BaLa0.05Fe11.95O19 (P63/mmc, powder, magnetoplumbite, 298 K) by measurement -> unit cell a = 5.896 Å, c = 23.213 Å
Ga2Rh5As (orthorhombic) by measurement -> unit cell a = 5.463 Å
V3B2 (P4/mbm, D5a, tetragonal) by measurement -> unit cell a = 5.745 Å, c = 3.032 Å
CuInSe2 (I-42d, chalcopyrite) by measurement -> unit cell c = 11.642 Å
NiO (Ag-doped, 15.9e20 Ag+ per cm3) by measurement -> unit cell a = 4.178 Å
Ni12P5 (I4/m, Ni12P5 type, LT, annealed at 700 °C, in Ni-P-Sn multiphase sample) by measurement -> unit cell a = 8.649 Å, c = 5.072 Å
ZrB12 (Fm-3m, D2f) by measurement -> unit cell a = 7.41 Å
TiO2 (brookite) by measurement -> unit cell a = 9.181 Å, b = 5.455 Å, c = 5.142 Å
Fe20Ti20H (Pm-3m) by measurement -> unit cell a = 2.976 Å
U4Fe5Al3 (P63/mmc, MgZn2 type) by measurement -> unit cell a = 5.16 Å, c = 8 Å
KF (298 K) by measurement -> unit cell a = 5.34 Å
CuPd (Pm-3m, CsCl type) by measurement -> unit cell a = 2.99 Å
V3Ni2 (dodecagonal quasicrystal, period along twelvefold axis) by measurement -> unit cell c = 4.5 Å
GeTe (R3m, rhombohedral, hexagonal axes, 298 K) by measurement -> unit cell a = 4.164 Å, c = 10.69 Å
SmBN2 (monoclinic) by measurement -> unit cell a = 6.897 Å, b = 11.928 Å, c = 5.783 Å
InGaCoO4 (R-3m, (1,1)-type) by measurement -> unit cell c = 25.83 Å